By experiment, one obtains for KCl0.829Br0.171 (298 K) a density of 2.126 g/cm³.